Reported measurements

- Co: Young's modulus (measured) 185 GPa
- Ag0.81In0.14Cd0.05 (15 mass% In, 5 mass% Cd, 473 K): Young's modulus (measured) 73.2 GPa